[experimental] Fe2TiO5 (pseudobrookite, Cmcm setting): unit cell = a = 3.739 Å, b = 9.779 Å, c = 9.978 Å
[experimental] CuPb2(AsO4)(SO4)(OH) (arsentsumebite, setting with a > c): unit cell = a = 8.85 Å, b = 5.92 Å, c = 7.84 Å
[experimental] Ca2Sn(Al2Si6O18)(OH)2(H2O)2 (eakerite): unit cell = a = 15.89 Å, b = 7.72 Å, c = 7.44 Å
[experimental] CsCoCl3(H2O)2 (1.3 K): unit cell = a = 8.89 Å, c = 11.31 Å
[experimental] AmO2 (Fm-3m, CaF2 type): unit cell = a = 5.377 Å
[experimental] CdTe (cubic): unit cell = a = 6.48 Å
[experimental] ZrCuSiAs (P4/nmm, ZrCuSiAs type): unit cell = a = 3.674 Å, c = 9.571 Å
[experimental] Eu2SiO4 (orthorhombic high-temperature form, 473 K): unit cell = a = 5.665 Å, b = 7.137 Å, c = 9.767 Å